AlN (ceramic, mean up to the stated temperature) | measured | linear thermal expansion coefficient 5.5 10⁻⁶/K
Al (300 to 873 K) | measured | linear thermal expansion coefficient 29.84 10⁻⁶/K